Measured properties

compound	unit cell (experimental)
CaNa(PO3)3 (PbLi(PO3)3 type)	a = 6.94 Å, b = 7.62 Å, c = 6.725 Å
MgP4 (powder, CdP4 type)	a = 5.131 Å, b = 5.09 Å, c = 7.476 Å
(Na(H2O)2)0.25MoO3 (powder, orthorhombic, Ammm setting)	a = 3.876 Å, b = 19.093 Å, c = 3.733 Å
Ti0.260Co0.242Ga0.498 (298 K)	a = 11.92 Å
CdGeP2 (I-42d, chalcopyrite)	a = 5.742 Å, c = 10.772 Å
ZnGeN2 (wurtzite-related)	a = 5.454 Å, b = 6.441 Å, c = 5.194 Å
Fe3S4 (greigite, spinel type)	a = 9.88 Å
Ti4Co2O (Fd-3m, E9_3)	a = 11.3 Å
BiVO4 (I41/amd, dreyerite, zircon type)	a = 7.303 Å, c = 6.458 Å
NaBrO3 (cubic)	a = 6.733 Å
InSn2I5 (I4/mcm, anti-Tl5Se2I type)	a = 8.81 Å, c = 15.24 Å
Be(PO3)2 (II)	a = 6.966 Å, b = 12.875 Å, c = 4.844 Å
YMnO3 (polycrystal, hexagonal, 298 K)	a = 6.136 Å, c = 11.387 Å
MgV2O4 (Fd-3m, magnesiocoulsonite)	a = 8.385 Å
LaNi2.9Ga2.1 (HoNi2.6Ga2.4 type)	a = 8.91 Å, c = 4.22 Å
SnS2 (P-3m1, CdI2 type)	c = 5.894 Å